Values from experiment

compound, source, heat of adsorption [kcal/mol]
"Cr (film, initial heat, low coverage, evaporated film, for O2)", measured, 174
"Pt (per H atom, polycrystalline filament, for H, 1500 K)", measured, 69
"Ta (dilute layer, physisorption, approximate, for Xe)", measured, 5.3
"Fe (metal-atom bond strength, relative to free gas atom, for N)", measured, 140
W (for N2), measured, 95
"W (desorption energy, for O)", measured, 147
Nb (for O), measured, 164
"Co (powder, initial heat, metal powder, for H2)", measured, 19
"Pd ((111) face, initial, extrapolated to zero coverage, for CO)", measured, 34
"Cr (film, initial heat, evaporated metal film where possible, for H2)", measured, 45
"Ni (metal-hydrogen bond energy, relative to free H atoms, for H)", measured, 67.1
"Pd ((111) face, bond energy relative to gaseous O atom, for O)", measured, 87